composition & method & Vickers hardness [kgf/mm²] \\
\hline
Mo0.988Pt0.012 (300 K) & experiment & 315 \\